Measured properties

Na0.6Ca0.4Al1.4Si2.6O8 (at 589 nm, andesine, middle principal value) by measurement -> refractive index 1.553
Zn3(PO4)2(H2O)4 (at 589 nm, hopeite, middle principal value) by measurement -> refractive index 1.59
Al3(OH)3(PO4)2(H2O)5 (Pnma, at 589 nm, wavellite, natural, Hellertown, minor F, least principal value) by measurement -> refractive index 1.525
KH2AsO4 (in the basal plane) by measurement -> refractive index 1.57